When Pb3O4 (298 K) is measured, the formation enthalpy is -176 kcal/mol.